Values from experiment

By experiment, one obtains for K0.5Na0.5Mn0.005Nb0.995O3 a piezoelectric coefficient d33 of 53 pC/N.
Measurements on PbMg0.1333Nb0.2667Zr0.25Ti0.35O3 (rhombohedral perovskite, along [001]) yield a piezoelectric coefficient d33 of 1530 pC/N.